Laboratory data

Task: give the experimental result for KMgClSO4(H2O)2.75 (kainite).
Answer: density 2.132 g/cm³

Task: give the experimental result for Zr0.76Y0.48O2.24 (cubic).
Answer: density 5.72 g/cm³

Task: give the experimental result for B4C (ceramic, commercial armor ceramic).
Answer: density 2.5 g/cm³

Task: give the experimental result for PbF4 (293 K).
Answer: density 6.7 g/cm³

Task: give the experimental result for Mg(NH3)6(ClO4)2 (P21/c).
Answer: density 1.41 g/cm³

Q: What density has been measured for CaCO3 (R-3c, calcite, 298 K)?
A: 2.7 g/cm³.

Q: What density has been measured for MoCl5 (298 K)?
A: 2.93 g/cm³.

Q: What density has been measured for CuO(UO3)(H2O)2 (vandenbrandite)?
A: 5.03 g/cm³.

Q: What density has been measured for Pu0.934Ga0.066 (δ, 373 K)?
A: 15.61 g/cm³.

Q: What density has been measured for LiCu2BP2O8(OH)2 (monoclinic, X-ray density)?
A: 3.528 g/cm³.

Task: give the experimental result for K2B4O7(H2O)5 (monoclinic).
Answer: density 1.74 g/cm³

Q: What density has been measured for PbO2 (298 K)?
A: 9.37 g/cm³.

Q: What density has been measured for W (bulk literature value)?
A: 19.3 g/cm³.

Q: What density has been measured for Cs2Se(SO3)2 (Pbca)?
A: 3.53 g/cm³.

Q: What density has been measured for Fe3C (Pnma, cohenite, 300 K)?
A: 7.68 g/cm³.

Q: What density has been measured for KAlSi2O6 (leucite)?
A: 2.47 g/cm³.

Q: What density has been measured for BaFe12O19 (M-type)?
A: 5.295 g/cm³.

Task: give the experimental result for Pu3Si5 (hexagonal).
Answer: density 8.96 g/cm³

Task: give the experimental result for Mg (hcp, 99.9% purity).
Answer: density 1.739 g/cm³

Q: What density has been measured for Mn3Ga2Ge3O12 (Ia-3d, garnet)?
A: 5.492 g/cm³.

Q: What density has been measured for WF6 (cubic)?
A: 3.99 g/cm³.

Q: What density has been measured for YSr2Cu2GaO7 (Ima2, X-ray density, 153 K)?
A: 5.678 g/cm³.

Task: give the experimental result for Na2ZrSi6O15(H2O)3 (Pbcm, elpidite, calculated from X-ray cell).
Answer: density 2.59 g/cm³

Task: give the experimental result for Na2Mg(SO4)2(H2O)4 (P21/c, bloedite, calculated from lattice constants).
Answer: density 2.27 g/cm³